Values from experiment

[lab-measured] DyCu2In (Fm-3m, L2_1 (Heusler), for Dy): effective paramagnetic moment = 11 μB